Reported measurements

When YBa2Cu3O7 (approximate composition) is measured, the superconducting temperature is 90 K. When Hg (solid) is measured, the superconducting temperature is 4.2 K. Researchers measured TbFeAsO0.85 (P4/nmm, polycrystal) and found that its superconducting temperature is 42 K. Researchers measured Nb17Pd16Rh16Sc17Ta17Zr17 (Pm-3m) and found that its superconducting temperature is 6.4 K. Researchers measured HgBa2Ca2Cu3O8 (powder, Hg1223, underdoped, as-synthesized, onset) and found that its superconducting temperature is 124 K. Researchers measured Ti10Zr40Nb50 (with 0.1 wt% O, solution treated 3 h at 1100 C) and found that its superconducting temperature is 9.3 K. When Mo0.42Re0.58 is measured, the superconducting temperature is 6.3 K. Researchers measured Sn (approximate, resistance drops to zero) and found that its superconducting temperature is 3.8 K. Researchers measured Gd0.2PbMo6S8 (Chevrel) and found that its superconducting temperature is 14 K. Researchers measured Hg0.7Pb0.3Ba2Ca2Cu3O8 (tetragonal) and found that its superconducting temperature is 130 K. When AgY (Pm-3m, B2 (CsCl type)) is measured, the superconducting temperature is 0.33 K. Researchers measured CeO0.5F0.5BiS2 (before applying pressure) and found that its superconducting temperature is 2.3 K. When Na0.35CoO2(H2O)1.3 (approximate value) is measured, the superconducting temperature is 5 K. Researchers measured ErRh4B4 (polycrystal) and found that its superconducting temperature is 8.7 K. Researchers measured AuIn2 (fixed-point device reference value) and found that its superconducting temperature is 0.21 K. Researchers measured SmO0.8F0.2FeAs and found that its superconducting temperature is 50 K. Researchers measured TlCaBa2Cu2O7 (primitive tetragonal) and found that its superconducting temperature is 90 K. Researchers measured Bi2Sr2CaCu2O8 (2212, oxygen content not fixed) and found that its superconducting temperature is 85 K. When Nb2.7Ge (Pm-3n, film, A15, transition midpoint) is measured, the superconducting temperature is 21 K. Researchers measured ZrRuAs (P-62m, Fe2P type) and found that its superconducting temperature is 8 K. When YBa2Cu3O7 (ceramic) is measured, the superconducting temperature is 91 K. When YBa2Cu3O6.89 (maximum for the YBa2Cu3O6+x series) is measured, the superconducting temperature is 95 K. Researchers measured Ag3Sn and found that its superconducting temperature is 1.4 K. Researchers measured Sn0.99In0.01 (mean free path 249 nm) and found that its superconducting temperature is 3.7 K.